Experimental results

formula, source, unit cell
SiO2 (coesite), experimental, "a = 7.135 Å, b = 12.372 Å, c = 7.174 Å"
NdMnO3 (orthorhombic), experimental, c = 7.551 Å
"CeO2 (Fm-3m, powder, fluorite, calcined at 800 C, 51 nm crystallites)", experimental, a = 5.412 Å
"NH4H2PO4 (I-42d, tetragonal KDP type, 298 K)", experimental, "a = 7.51 Å, c = 7.564 Å"
Rb2CsC60 (fcc), experimental, a = 14.493 Å
"ErFe5.6Al6.4 (I4/mmm, ThMn12 type)", experimental, "a = 8.68 Å, c = 4.99 Å"
"Y(Ti0.5Mo0.5)O4 (I41/a, scheelite)", experimental, "a = 5.083 Å, c = 11.06 Å"
Ti2InC (MAX phase), experimental, "a = 3.13 Å, c = 14.06 Å"
Tb6Ga3.33S14 (Ce6Al3.33S14 type), experimental, "a = 9.67 Å, c = 6.08 Å"
Be2PO4(OH)(H2O)4 (moraesite), experimental, "a = 8.553 Å, b = 12.319 Å, c = 7.155 Å"
Cd10(PO4)6Br2 (apatite), experimental, "a = 9.733 Å, c = 6.488 Å"
"MnSnCl6(H2O)6 (rhombohedral, hexagonal axes)", experimental, c = 11.23 Å
Fe2Al8.67O6(OH)2(SiO4)4 (staurolite), experimental, "a = 7.9 Å, b = 16.7 Å, c = 5.6 Å"
FeWO4 (monoclinic), experimental, "a = 4.709 Å, b = 5.701 Å, c = 4.94 Å"
SiO2 (low quartz (α-quartz)), experimental, c = 5.405 Å
KZnBP2O8 (monoclinic), experimental, "a = 12.617 Å, b = 12.773 Å, c = 8.415 Å"
V6Si5 (orthorhombic), experimental, "a = 15.966 Å, b = 7.501 Å, c = 4.858 Å"
Al5(PO4)3(SO4)(OH)4(H2O)4 (kribergite), experimental, "a = 18.13 Å, b = 13.5 Å, c = 7.5 Å"
"CaF2 (Fm-3m, fluorite, 298 K)", experimental, a = 5.46 Å
Ga0.25In0.75As0.5P0.5 (lattice-matched to InP), experimental, a = 5.869 Å
Te (A8), experimental, "a = 4.46 Å, c = 5.93 Å"
Pd7Se4 (nonstandard setting P21221), experimental, "a = 6.863 Å, b = 5.375 Å, c = 10.162 Å"
"CeNi4B (P6/mmm, 298 K)", experimental, c = 6.992 Å
Cu (291 K), experimental, a = 3.615 Å
Mn2Bi2Te5 (P-3m1), experimental, "a = 4.288 Å, c = 17.15 Å"
CaMgB2O4Cl2(H2O)7 (chelkarite), experimental, "a = 13.69 Å, b = 20.84 Å, c = 8.26 Å"
Pb9Sb8S21 (semseyite), experimental, b = 12.01 Å
"Ca12Al14O33 (cubic, anhydrous)", experimental, a = 11.977 Å
"VB2 (P6/mmm, AlB2 type, approximate)", experimental, "a = 3 Å, c = 3.05 Å"
"Dy2Fe14BH4.6 (P42/mnm, 298 K)", experimental, "a = 8.851 Å, c = 12.093 Å"
GaPO4(H2O)2 (monoclinic), experimental, "a = 9.77 Å, b = 9.64 Å, c = 9.68 Å"
"Nb3Au0.75Pt0.25 (Pm-3n, polycrystal, W3O type (cP8))", experimental, a = 5.197 Å